| compound | reflectance [%], measured |
|---|---|
| Cu (at 589 nm, polished, 293 K) | 70 |
| Rh (film, at 220 nm, freshly evaporated opaque film) | 58 |
| Al (film, at 5000 nm, evaporated film) | 98 |
| Fe (at 508 nm) | 55 |
| Ti (at 248 nm) | 24 |
| Ag8SbTe2S3 (at 640 nm, benleonardite, R2, polished section, As-bearing natural sample) | 29 |
| FeAsS (at 700 nm, arsenopyrite, along c) | 51 |
| PbCuAsS3 (Pmn21, at 580 nm, seligmannite, R2 polarisation) | 33 |